- Sr2.5La1.5Mn3O9.98 (tetragonal layered perovskite): unit cell (experimental) a = 3.88 Å, c = 27.97 Å